Q: What superconducting temperature has been measured for CdHg?
A: 1.77 K.

Task: give the experimental result for La1.85Ba0.15CuO4 (I4/mmm, tetragonal K2NiF4 type, zero resistance).
Answer: superconducting temperature 22 K

Q: What superconducting temperature has been measured for MoRh (A3)?
A: 1.97 K.

Task: give the experimental result for Sm0.33Eu0.33Gd0.33Ba2Cu3O7 (RE123, onset, melt-grown in 1% O2, oxygen-annealed, contains some 211 particles, oxygen content nominal).
Answer: superconducting temperature 93.1 K

Q: What superconducting temperature has been measured for Tl2Ba2Ca2Cu3O10 (maximum Tc, optimal doping)?
A: 125 K.

Q: What superconducting temperature has been measured for LaRu2 (Fd-3m, C15)?
A: 4.1 K.

Q: What superconducting temperature has been measured for V3Sn (Pm-3n, A15)?
A: 3.4 K.

Q: What superconducting temperature has been measured for TmRh4B4 (tP18 (CeCo4B4 type))?
A: 9.8 K.

Q: What superconducting temperature has been measured for Ge0.72Nb3.28 (Pm-3n, A15)?
A: 5.5 K.

Q: What superconducting temperature has been measured for YBa2Cu3O7 (ceramic, orthorhombic, onset, approximate)?
A: 90 K.

Q: What superconducting temperature has been measured for Nd1.4Ce0.2Sr0.4CuO4 (T*-phase, resistive onset, annealed in 80 bar oxygen, oxygen content nominal)?
A: 31 K.

Q: What superconducting temperature has been measured for MgCNi3 (cubic antiperovskite)?
A: 8 K.

Task: give the experimental result for ZrN (Fm-3m, NaCl structure, approximate).
Answer: superconducting temperature 10.7 K

Q: What superconducting temperature has been measured for LaMo6S8 (Chevrel phase)?
A: 5.8 K.

Q: What superconducting temperature has been measured for RbV3Sb5 (P6/mmm)?
A: 0.92 K.

Task: give the experimental result for LaRhSi3 (bulk transition).
Answer: superconducting temperature 2.16 K

Q: What superconducting temperature has been measured for ZrNCl0.7 (β(SmSI) type)?
A: 14 K.

Q: What superconducting temperature has been measured for TaC0.910?
A: 4.75 K.

Task: give the experimental result for Nb3.68Ge (Pm-3n, film, A15, transition midpoint, CVD film).
Answer: superconducting temperature 18.96 K

Q: What superconducting temperature has been measured for Os2Nb?
A: 2.52 K.

Q: What superconducting temperature has been measured for Nb3.1Ga0.9?
A: 12 K.

Task: give the experimental result for PbTaSe2.
Answer: superconducting temperature 3.8 K

Q: What superconducting temperature has been measured for Nb3Pt?
A: 10.9 K.

Q: What superconducting temperature has been measured for GdBa2Cu3O7 (orthorhombic YBa2Cu3O7 type, zero resistance, oxygen content 7-y)?
A: 92.2 K.